[measured] SrRuO3 (300 K): resistivity = 280 μΩ cm